Reported measurements

NaAlSiO4 (carnegieite, specific gravity) | lab-measured | density 2.51 g/cm³
Cu0.875SnCrS4 (cubic) | lab-measured | density 4.49 g/cm³
V2B(PO4)3 (hexagonal, X-ray density from cell) | lab-measured | density 3.137 g/cm³
MnO (cubic) | lab-measured | density 5.44 g/cm³
RhSbTe (pyrite type, 298 K) | lab-measured | density 8.96 g/cm³
Be3Al2Si6O18 (beryl, natural emerald, Cr/V-bearing) | lab-measured | density 2.693 g/cm³
H2O (R-3c, ice IV, high-pressure phase recovered to zero pressure, 110 K) | lab-measured | density 1.272 g/cm³
Sc(HSeO3)3 (monoclinic) | lab-measured | density 3.58 g/cm³
Al(UO2)3(PO4)2(OH)3(H2O)5.5 (mundite, orthorhombic, calculated from X-ray cell) | lab-measured | density 4.295 g/cm³
Lu2O3 | lab-measured | density 9.41 g/cm³
Ta (film, 10.1 nm layer in multilayer) | lab-measured | density 16.7 g/cm³
K2Co(SO4)2(H2O)6 | lab-measured | density 2.218 g/cm³